Laboratory data

[lab-measured] U2Ga3 (orthorhombic): Curie temperature = 23 K
[lab-measured] Co2FeSi (Fm-3m, L2_1 Heusler): Curie temperature = 1120 K
[lab-measured] Fe3O4: Curie temperature = 850 K
[lab-measured] MnGe (P213, B20, helimagnetic ordering): Curie temperature = 170 K
[lab-measured] MnAu4 (disordered fcc, atomically disordered, approximate): Curie temperature = 120 K
[lab-measured] (Fe0.80Mn0.20)75P16B6Al3 (amorphous): Curie temperature = 340 K
[lab-measured] TbNiAl2 (lower transition, from antiferromagnetic to probably ferrimagnetic phase): Curie temperature = 11.7 K
[lab-measured] UPdIn (P-62m, Fe2P type, loss of c-axis net moment; modulated antiferromagnetic phase above): Curie temperature = 8.5 K
[lab-measured] U(Co0.25Cu0.75)2Ge2 (I4/mmm, ThCr2Si2 type): Curie temperature = 102 K
[lab-measured] GdN: Curie temperature = 72 K
[lab-measured] La0.7Sr0.2Na0.1MnO3 (R-3c, ceramic, rhombohedral perovskite, at 50 mT): Curie temperature = 350 K
[lab-measured] Sc3In (hexagonal): Curie temperature = 7.5 K
[lab-measured] CrO2 (P42/mnm, rutile): Curie temperature = 378 K
[lab-measured] Ce0.4Nd0.6Al2 (in 19 kOe field): Curie temperature = 39 K
[lab-measured] Fe3Al (Fm-3m, DO3, ordered, approximate): Curie temperature = 750 K
[lab-measured] Li0.30Mn0.35Zn0.30Fe2.05O4 (ceramic): Curie temperature = 660 K
[lab-measured] La1.2Sr1.8Mn2O6.97 (ceramic, abrupt magnetization increase on cooling): Curie temperature = 120 K
[lab-measured] Er0.9Dy0.1 (transition to conical ferromagnetic structure): Curie temperature = 31 K
[lab-measured] Dy0.4Er0.6Al2 (in a field of 19 kOe): Curie temperature = 39 K
[lab-measured] Ag5Fe3F14 (powder): Curie temperature = 80 K
[lab-measured] Fe3O4 (magnetite, bulk): Curie temperature = 851 K
[lab-measured] Gd4Sb3 (I-43d, anti-Th3P4 type): Curie temperature = 266 K
[lab-measured] Gd (hcp (α)): Curie temperature = 292 K
[lab-measured] RbNiF3 (6H): Curie temperature = 145 K
[lab-measured] HoRh4B4 (polycrystal): Curie temperature = 6.4 K
[lab-measured] FePt (L1_0): Curie temperature = 750 K
[lab-measured] HoNi1.09Al0.91 (P-62m, Fe2P type): Curie temperature = 27 K
[lab-measured] EuS: Curie temperature = 16 K
[lab-measured] Co2SnO4 (inverse spinel, ferrimagnetic Néel temperature): Curie temperature = 41 K
[lab-measured] TbCo3B2: Curie temperature = 35 K
[lab-measured] Gd5Si4 (oP36-Gd5Si4 type): Curie temperature = 336 K
[lab-measured] Rh2MnSb (tetragonal): Curie temperature = 335 K